According to lab measurements, SnO2 (P42/mnm, rutile, E parallel to c, along c) has an optical gap of 3.77 eV.

According to lab measurements, C0.53H0.47 (amorphous, film, a-C:H, dc anode PECVD, optical absorption) has an optical gap of 1.7 eV.

In the laboratory, Si (amorphous, film, Tauc plot, (E alpha n)^1/2 extrapolation, low-pressure CVD film, spectroscopic ellipsometry) shows an optical gap of 1.8 eV.

In the laboratory, Sb0.2Se0.8 (amorphous, film, Tauc gap, optical absorption, 298 K) shows an optical gap of 1.62 eV.

According to lab measurements, As2Se3 (amorphous, approximate onset of interband absorption) has an optical gap of 1.8 eV.

In the laboratory, B0.42C0.10H0.48 (amorphous, film, cathode-mounted plasma-deposited a-B:C:H, optical absorption) shows an optical gap of 3.0 eV.

According to lab measurements, ZnO (film, absorption edge, sol-gel film, annealed, optical transmittance) has an optical gap of 3.27 eV.

In the laboratory, YBa2Cu3O6.1 (charge-transfer gap excitation, approximate, insulating low-oxygen composition, reflectivity, in the basal plane, 298 K) shows an optical gap of 1.7 eV.